Experimental results

## LiPuF5 (I41/a)
Measured results
unit cell: a = 14.65 Å

## KSnOPO4
Measured results
unit cell: a = 13.145 Å

## EuKP4O12 (monoclinic, PrNH4P4O12 type)
Measured results
unit cell: a = 7.76 Å, b = 12.03 Å, c = 10.96 Å

## CoLiPO4 (olivine type, Pnma setting)
Measured results
unit cell: a = 10.2 Å, b = 5.92 Å, c = 4.69 Å

## SrFe10Al2O19 (powder, M-type hexaferrite)
Measured results
unit cell: a = 5.828 Å, c = 23 Å

## Ti6.98V88.42Fe4Zr0.6 (Im-3m, bcc, main phase of as-cast two-phase alloy, composition by EDS)
Measured results
unit cell: a = 3.044 Å

## CaLiAl2(AlBeSi2)O10(OH)2 (bityite-2M1, natural specimen)
Measured results
unit cell: a = 5.015 Å, b = 8.682 Å, c = 19.024 Å

## RbH2PO4 (I-42d, paraelectric, F-4d2 setting of I-42d, Z = 8, 155 K)
Measured results
unit cell: a = 10.718 Å, c = 7.246 Å

## La1.9Ca1.1Cu2O6 (I4/mmm, powder)
Measured results
unit cell: a = 3.825 Å, c = 19.429 Å

## Fe3O4 (Fd-3m, inverse spinel)
Measured results
unit cell: a = 8.413 Å

## FeSe (bulk)
Measured results
unit cell: a = 3.765 Å

## Co (P63/mmc, α, hcp, in vacuo)
Measured results
unit cell: a = 2.501 Å, c = 4.066 Å

## SmMn2Si2 (I4/mmm, polycrystal, ThCr2Si2 type)
Measured results
unit cell: a = 3.99 Å, c = 10.509 Å

## WC (P-6m2, hexagonal)
Measured results
unit cell: a = 2.903 Å, c = 2.833 Å

## I3Cl2SbCl6 (triclinic, 143 K)
Measured results
unit cell: a = 7.027 Å, b = 7.05 Å, c = 7.722 Å

## HgPb2 (body-centred tetragonal)
Measured results
unit cell: a = 3.52 Å, c = 4.53 Å

## AgGaGe2Se6 (orthorhombic)
Measured results
unit cell: a = 12.53 Å

## Yb4NiB13 (P4/mnc, 298 K)
Measured results
unit cell: a = 7.165 Å

## Ti2AlN (film)
Measured results
unit cell: c = 13.6 Å

## AgLa3GeS7 (hexagonal, along a)
Measured results
unit cell: a = 10.36 Å

## Rh1.2Ni0.8MnSn (Fm-3m, L2_1 Heusler)
Measured results
unit cell: a = 6.17 Å

## Ag2CdGeS4 (orthorhombic, Pmn2_1)
Measured results
unit cell: a = 8.016 Å

## Ti (Im-3m, β, bcc, high-temperature phase)
Measured results
unit cell: a = 3.31 Å

## BaFeTi7O16 (I4/m, henrymeyerite, natural sample)
Measured results
unit cell: a = 10.219 Å, c = 2.963 Å